How wide is the band gap in LuPO4? It's around 8.27 eV.

LaFe4P12 is a metallic conductor, and has no band gap.